Reported measurements

compound	static permittivity (lab-measured)
CaF2 (Fm-3m, fluorite, at radio frequencies)	6.8
Ba0.85Ca0.15Zr0.1Ti0.9O3 (film, tetragonal, at 1 kHz, maximum near zero bias field, epitaxial film on SrTiO3, clamped, along [110], 298 K)	546
Ge (approximate)	16
LaGaO3 (at 1 MHz, 300 K)	25
MgFe2O4 (at 4.5 GHz, quenched from 1200 C, 298 K)	9.7
Bi12GeO20	38
NaCl (Fm-3m, rock salt, slowly varying field)	5.8
Ba4Sm9.333Ti18O54 (ceramic, tungsten bronze type, microwave frequency)	81
KNbO3 (orthorhombic, clamped, along axis 2, 298 K)	780
PbZrO3 (ceramic, small alternating voltage, 298 K)	80
Sr0.2Ca0.8TiO3 (ceramic, at 1.4 GHz)	181
BeO (ceramic, ceramic of density 2.8 g/cm3)	6.5
Ba(Y0.5Nb0.5)O3 (ceramic, microwave)	37
Nb2O5 (M, uncertainty of 100, along needle axis)	200
LiF (table mostly at 300 K)	8.9
Ba3NiSb2O9 (ceramic, at 7.8 GHz)	14
BaTiO3 (ceramic, tetragonal, at 1 kHz, grain size 0.46 um, loss tangent 0.27, 298 K)	1310
CaTiO3 (ceramic, sintered with 1-2 wt% ZrO2)	150
Ca3Fe3.5V1.5O12 (Ia-3d, ceramic, garnet, over 97% dense)	13
BeO (ceramic, at 10 GHz, 94% dense)	6.7
LaAlO3 (film)	28
InP (at 1 THz)	12
Y1.5Sm0.5BaZnO5 (ceramic, microwave frequency)	16
SrZrO3 (film, epitaxial film, 298 K)	25